Reported measurements

formula & method & linear thermal expansion coefficient [10⁻⁶/K] \\
\hline
Al2SiO4F2 (topaz, second principal axis) & experiment & 4.8 \\
AlAs & experiment & 4.2 \\
Os (at STP) & experiment & 5 \\
Si3N4 (ceramic, hot-pressed, 273 to 1673 K) & experiment & 2.95 \\
CaCO3 (R-3c, calcite, mean, measured up to 524 C, along c) & experiment & 25.6 \\
Al2TiO5 (ceramic, microcracked polycrystal) & experiment & 0.7 \\
Tl (along c, 200 K) & experiment & 33.9 \\
UO2 (particle size 15-20 um, on heating, 1073 to 1533 K) & experiment & 12.9 \\
Al (100 K) & experiment & 12 \\
Mn0.810Ni0.190 (well-annealed alloy, 293 K) & experiment & 28.9 \\
Si3N4 (ceramic, 298 to 573 K) & experiment & 2 \\
Si (100 K) & experiment & -0.31 \\
Ir (fcc, 293 to 373 K) & experiment & 6.8 \\
SiC (F-43m, β, 3C, sphalerite, 300 K) & experiment & 2.9 \\
PbF2 (Fm-3m, CaF2 structure, 298 K) & experiment & 25.43 \\
K2CO3 (293 to 873 K) & experiment & 58 \\
Y (in the basal plane, 298 K) & experiment & 4.5 \\
Nd0.5Sr0.5MnO3 & experiment & 13.6 \\
In (along c, 20 K) & experiment & 18.09 \\
Bi2O3 (α, 298 to 1003 K) & experiment & 14 \\
NH4H2PO4 (mean from transition temperature to 25 C, along c, 147 to 298 K) & experiment & 10.7 \\
LiYF4 (in the basal plane, 300 K) & experiment & 14 \\
CsBr (200 K) & experiment & 43.1 \\
Be (293 to 773 K) & experiment & 16 \\